Measured properties

Measurements on Cu2(AsO4)(OH) (olivenite, calculated from X-ray cell) yield a density of 4.57 g/cm³.

By experiment, one obtains for CaCO3 (Pnma, aragonite, specific gravity of mineral) a density of 2.95 g/cm³.

Measurements on Cu3TbTe3 (P-3, trigonal, directly measured, not X-ray) yield a density of 7.083 g/cm³.

By experiment, one obtains for CaTiSiO5 (sphene, natural, near-ideal composition) a density of 3.54 g/cm³.

Measurements on CaCu(VO4)(OH) (P212121, tangeite, calculated from X-ray cell) yield a density of 3.82 g/cm³.

Measurements on Ni (average of listed range, 298 K) yield a density of 8.8 g/cm³.

By experiment, one obtains for NiCl2(H2O)6 (296 K) a density of 1.921 g/cm³.

By experiment, one obtains for HFe3Al2(PO4)4F(H2O)18 (mcauslanite, measured specific gravity) a density of 2.22 g/cm³.

By experiment, one obtains for NH4ClO4 (solid, listed as specific gravity) a density of 1.95 g/cm³.

Measurements on ZnS (α) yield a density of 4.09 g/cm³.

By experiment, one obtains for Fe3Al2(SiO4)3 (almandine) a density of 4.3 g/cm³.

By experiment, one obtains for FeS2 (pyrite) a density of 5.03 g/cm³.

By experiment, one obtains for Zr (α (hexagonal)) a density of 6.489 g/cm³.

By experiment, one obtains for MgSiO3 (Pbca, orthoenstatite, calculated from X-ray cell) a density of 3.204 g/cm³.

By experiment, one obtains for CaWO4 (scheelite, 298 K) a density of 6.1 g/cm³.

By experiment, one obtains for CuBr2 a density of 4.8 g/cm³.

Measurements on LiNiO2 (layered) yield a density of 4.7 g/cm³.

Measurements on Fe3O4 (magnetite, 296 K) yield a density of 5.1 g/cm³.

Measurements on Co0.167Pd0.833 (composition converted from weight percent, 293 K) yield a density of 11.55 g/cm³.

By experiment, one obtains for Ca(UO2)2V2O8(H2O)8 (tyuyamunite, orthorhombic) a density of 3.6 g/cm³.

Measurements on Fe3(OH)3(PO4)2(H2O)2.5 (beraunite) yield a density of 2.9 g/cm³.

By experiment, one obtains for BaFe12O19 (P63/mmc, M-type hexaferrite, X-ray density) a density of 5.28 g/cm³.

By experiment, one obtains for NaK3(SO4)2 (aphthitalite) a density of 2.697 g/cm³.

By experiment, one obtains for Li2O (288 to 293 K) a density of 2.01 g/cm³.

Measurements on RhBi3 (β, metastable phase) yield a density of 11 g/cm³.

By experiment, one obtains for ZrW2 (Fd-3m, Cu2Mg type) a density of 14.31 g/cm³.

Measurements on ErI3 (hexagonal, approximate) yield a density of 5.5 g/cm³.

Measurements on LaB6 yield a density of 4.722 g/cm³.

Measurements on Cu2GeSe3 (ZnS type) yield a density of 5.65 g/cm³.

Measurements on Fe3C (cementite, given as specific gravity) yield a density of 7.82 g/cm³.

By experiment, one obtains for Tl4SnTe3 (tetragonal, directly measured) a density of 8.53 g/cm³.

Measurements on LaFe0.93Zn0.07O3 (Pnma, powder, orthorhombic perovskite, Pbnm) yield a density of 6.659 g/cm³.